formula & method & heat capacity [J/(mol K)] \\
\hline
ZnO (298 K) & experiment & 41.06 \\
Nd0.07Y0.93Ca4O(BO3)3 (330 K) & experiment & 346 \\
Mo (mean over range, 273 to 373 K) & experiment & 24.9 \\
(Ba0.065Sr0.175Ca0.585K0.132Na0.383)Al2.165Si6.835O18(H2O)6 (heulandite, 298.15 K) & experiment & 781.03 \\
Si3N4 (ceramic, hot isostatically pressed, 293 K) & experiment & 98 \\
Sn (α) & experiment & 24.9 \\
NbCl5 (298 K) & experiment & 148.1 \\
Sn (290 to 373 K) & experiment & 27.6 \\
TlCl (Pm-3m, CsCl type (B2), 298 K) & experiment & 50.9 \\
La (hexagonal close packed, 298 K) & experiment & 27.1 \\
CuBr (F-43m, zincblende, 300 K) & experiment & 54.92 \\
UO2 (Fm-3m, fluorite, 298 K) & experiment & 64.5 \\
Al & experiment & 23.58 \\
BeSO4 (tetragonal, 298 K) & experiment & 85.7 \\
PbO (mean over 0 to 100 C, 273 to 373 K) & experiment & 51.4 \\
P (yellow, 298.15 K) & experiment & 23.8 \\
Ni (polycrystal, mean over range, 273 to 373 K) & experiment & 27 \\
KF (273 K) & experiment & 48.4 \\
Co3O4 (Fd-3m, spinel (H1_1), 298 K) & experiment & 123.1 \\
Al6Si2O13 (mullite, 298 K) & experiment & 332 \\
Ta (300 K) & experiment & 24.8 \\
Am (α, 298 K) & experiment & 25.86 \\
CuSO4(H2O) (298 K) & experiment & 134 \\
GaAs (listed as cv, 300 K) & experiment & 44.8 \\
FeAsO4 (298 K) & experiment & 117.05 \\
K2B8O13 (298.15 K) & experiment & 321.29 \\
Ce (γ, fcc, 298 K) & experiment & 26.96 \\
Tm (hexagonal, 298 K) & experiment & 27 \\
SiO2 (low quartz, 298.15 K) & experiment & 44.589 \\
Mn (β) & experiment & 26.5 \\
Na2SiO3 (298 K) & experiment & 111.8 \\
Ni (standard conditions) & experiment & 26 \\